Values from experiment

Y3Fe5O12 (garnet, along [111], 300 K) by measurement -> saturation magnetostriction -2.4 10⁻⁶